## BaB2O4 (beta, r22 (r_yyy), unclamped, magnitude)
Measured results
Pockels coefficient: 2.5 pm/V

## KH2PO4 (effective longitudinal coefficient, equals 2 r63)
Measured results
Pockels coefficient: 21.4 pm/V

## BaTiO3 (at 550 nm, r13 = r23, low frequency, tetragonal 4mm)
Measured results
Pockels coefficient: 9 pm/V

## GaAs (at 1080 nm, r41, unclamped)
Measured results
Pockels coefficient: 1.2 pm/V

## LiTaO3 (at 633 nm, trigonal (3m), r13, unclamped)
Measured results
Pockels coefficient: 7 pm/V

## (NH4)H2PO4 (tetragonal (-42m), r63, low frequency (unclamped))
Measured results
Pockels coefficient: -8.5 pm/V

## GaAs (at 1060 nm, cubic (-43m), r41, unclamped)
Measured results
Pockels coefficient: -1.17 pm/V

## Ca2Nb2O7 (at 632.8 nm, monoclinic, r41, clamped)
Measured results
Pockels coefficient: 2.7 pm/V

## LiNbO3 (at 3390 nm, trigonal 3m, r51, clamped)
Measured results
Pockels coefficient: 23 pm/V

## LiNbO3 (at 633 nm, r33 (r333), unclamped, about 10 kHz)
Measured results
Pockels coefficient: 30.9 pm/V

## KH2PO4 (at 500 nm, r63, unclamped, 298 K)
Measured results
Pockels coefficient: -9.2 pm/V

## GaAs (at 1080 nm, cubic, -43m, r41, unclamped)
Measured results
Pockels coefficient: 1.2 pm/V

## Ba2NaNb5O15 (at 633 nm, r23, low frequency (60 Hz))
Measured results
Pockels coefficient: 13 pm/V

## LiNbO3 (at 1047 nm, r33, unclamped, congruent, 298 K)
Measured results
Pockels coefficient: 24.6 pm/V

## CdS (P63mc, at 3390 nm, wurtzite, r33, unclamped)
Measured results
Pockels coefficient: 2.9 pm/V

## KNbO3 (at 514 nm, perovskite, r13 (printed as r113), 298 K)
Measured results
Pockels coefficient: 40 pm/V

## ZnS (wurtzite, r13)
Measured results
Pockels coefficient: 0.9 pm/V

## GaAs (F-43m, at 10600 nm, zincblende, r41, unclamped, printed without sign)
Measured results
Pockels coefficient: 1.6 pm/V

## CdSe (P63mc, at 3390 nm, wurtzite, r33, clamped)
Measured results
Pockels coefficient: 4.3 pm/V

## InP (F-43m, at 1306 nm, zincblende, r41, unclamped (constant stress))
Measured results
Pockels coefficient: -1.53 pm/V

## LiTaO3 (at 633 nm, trigonal 3m, r22, clamped (high frequency), approximate)
Measured results
Pockels coefficient: 1 pm/V

## GaAs (at 900 nm, cubic, point group -43m, r41)
Measured results
Pockels coefficient: 1.1 pm/V

## Ba2NaNb5O15 (r33)
Measured results
Pockels coefficient: 56 pm/V

## CuGaS2 (I-42d, at 632.8 nm, chalcopyrite, r63, clamped)
Measured results
Pockels coefficient: 1.35 pm/V